formula & method & unit cell \\
\hline
InN (film, epitaxial layer) & experiment & a = 3.545 Å, c = 5.703 Å \\
EuCrO3 (orthorhombic) & experiment & b = 5.513 Å \\
WO3 (orthorhombic, high-temperature phase, stable 330-740 C) & experiment & a = 7.34 Å, b = 7.546 Å, c = 7.728 Å \\
Ca (fcc) & experiment & a = 5.56 Å \\
Na6Pb4(SO4)6Cl2 (P63/m, apatite) & experiment & c = 7.105 Å \\
BaZnSnS4 (orthorhombic) & experiment & a = 21.964 Å, b = 21.504 Å, c = 12.701 Å \\
BaAg2Ge2 (I4/mmm, ThCr2Si2 type) & experiment & a = 4.58 Å, c = 10.69 Å \\
CrCl2 (orthorhombic) & experiment & a = 5.99 Å, b = 6.65 Å, c = 3.48 Å \\
K1.6Mg0.6Al10.4O17 (β''-Al2O3) & experiment & a = 5.63 Å, c = 34.01 Å \\
MgCO3(H2O)3 (nesquehonite) & experiment & a = 7.7 Å, c = 5.4 Å \\
NbBr5 (orthorhombic) & experiment & c = 18.6 Å \\
Ni2P (P-62m, Fe2P type) & experiment & a = 5.857 Å \\
Ca8.7K1.3(PO4)6Cl0.7 (P63/m, powder, apatite) & experiment & a = 9.534 Å, c = 6.931 Å \\
SnS2 (P-3m1, CdI2 type (C6)) & experiment & a = 3.645 Å \\
CeMn0.9Ni4.1 (F-43m, AuBe5 type) & experiment & a = 6.957 Å \\
KAlSiO4 (P63, kalsilite, 298 K) & experiment & a = 5.16 Å, c = 8.703 Å \\
Pd2Zr (tI6) & experiment & a = 3.4 Å \\
InN (P63mc, film, wurtzite, a-plane film on GaN buffer, nearly strain-free) & experiment & a = 3.538 Å, c = 5.704 Å \\
Ca2.55Mg0.45(PO4)2 (β-TCP, Mg content approximate, about 15% of cations) & experiment & a = 10.308 Å, c = 37.3 Å \\
BrF5 & experiment & a = 6.422 Å, b = 7.245 Å, c = 7.846 Å \\
B39N (tetragonal, I-tetragonal boron type) & experiment & a = 8.8 Å, c = 5.09 Å \\
La2Ru3Ge5 (U2Co3Si5 type) & experiment & a = 10.013 Å, b = 12.51 Å, c = 5.922 Å \\
FePt3 (Pm-3m, L1_2 cubic) & experiment & a = 3.86 Å \\
NbAl3 (I4/mmm, D0_22) & experiment & a = 3.841 Å, c = 8.609 Å \\